As measured, SrSO4 (oP24) is found to have a unit cell of a = 8.36 Å.
As measured, Al72.5Mn17.4Si10.1 (Pm-3, α, 1/1 cubic approximant) is found to have a unit cell of a = 12.68 Å.
AuIn2 (Fm-3m, fluorite, 298 K) was studied experimentally, and its unit cell equals a = 6.52 Å.
As measured, Ni3(SO4)2(OH)2(H2O)2 (orthorhombic, Pbcm cell setting) is found to have a unit cell of a = 7.149 Å, b = 9.684 Å, c = 12.664 Å.
As measured, PtU (powder, CrB type) is found to have a unit cell of a = 3.703 Å, b = 10.792 Å, c = 4.391 Å.
As measured, Fe2O3 (β, cubic) is found to have a unit cell of a = 9.404 Å.
As measured, Cu0.2Cd0.2Zn0.6Al2O4 (Fd-3m, powder, spinel) is found to have a unit cell of a = 8.144 Å.
As measured, HfO2 (baddeleyite) is found to have a unit cell of a = 5.116 Å, b = 5.172 Å, c = 5.295 Å.
As measured, ZnSnP2 (I-42d, chalcopyrite, 298 K) is found to have a unit cell of a = 5.652 Å, c = 11.305 Å.
CdKP3O9 (P-6c2, benitoite type) was studied experimentally, and its unit cell equals a = 6.78 Å, c = 10.148 Å.
Fe3C (cementite, 293 K) was studied experimentally, and its unit cell equals a = 4.516 Å, b = 5.077 Å, c = 6.727 Å.
As measured, Lu2Os3Si5 (P4/mnc, Sc2Fe3Si5 type) is found to have a unit cell of a = 10.63 Å, c = 5.588 Å.
NiB3P2 (tetragonal) was studied experimentally, and its unit cell equals a = 6.7 Å, c = 38.4 Å.
BaPt(CN)4(H2O)4 was studied experimentally, and its unit cell equals a = 12.278 Å, b = 13.882 Å, c = 6.641 Å.
NbC (fcc) was studied experimentally, and its unit cell equals a = 4.462 Å.
As measured, SrBi2Ta1.95W0.05O9 (ceramic, sintered at 1150 C) is found to have a unit cell of a = 5.521 Å, b = 5.509 Å, c = 24.977 Å.